Task: give the experimental result for Er2Mn2O7 (monoclinic).
Answer: Curie-Weiss temperature -13.92 K

Q: What Curie-Weiss temperature has been measured for (NH4)2Ni(SO4)2(H2O)6?
A: -4 K.

Task: give the experimental result for Nd0.33Eu0.33Gd0.33Ba2Cu3O6.1 (123 structure, non-superconducting, melt-processed bulk, Curie-Weiss fit at 1 T).
Answer: Curie-Weiss temperature -1.83 K

Q: What Curie-Weiss temperature has been measured for USnNi (F-43m, MgAgAs type)?
A: -75 K.

Task: give the experimental result for CsNiF3 (not the form ordering near 2.7 K).
Answer: Curie-Weiss temperature -75 K

Task: give the experimental result for Ho (along c).
Answer: Curie-Weiss temperature 73 K

Q: What Curie-Weiss temperature has been measured for GdBa2Cu3O7 (oxygen content 6+delta)?
A: -5 K.

Q: What Curie-Weiss temperature has been measured for Ce2RhSi3 (AlB2-derived hexagonal)?
A: -83 K.

Q: What Curie-Weiss temperature has been measured for NpB2 (polycrystal, hexagonal, approximate, Curie-Weiss fit 140-180 K)?
A: 82 K.

Q: What Curie-Weiss temperature has been measured for U0.9Y0.1Ga2 (P6/mmm, AlB2 type)?
A: 105 K.

Task: give the experimental result for DyCoSn (Pnma, TiNiSi type).
Answer: Curie-Weiss temperature 9 K

Q: What Curie-Weiss temperature has been measured for UIrGe (modified Curie-Weiss fit with temperature-independent term, along b)?
A: -16 K.

Q: What Curie-Weiss temperature has been measured for CuCr0.8Ti1.2S4 (Fd-3m, spinel)?
A: 37 K.

Q: What Curie-Weiss temperature has been measured for EuS (Fm-3m, NaCl type)?
A: 18.2 K.

Task: give the experimental result for Ba2ScO3CoAs (polycrystal).
Answer: Curie-Weiss temperature 56 K

Task: give the experimental result for EuZn (Pm-3m, CsCl type).
Answer: Curie-Weiss temperature 14 K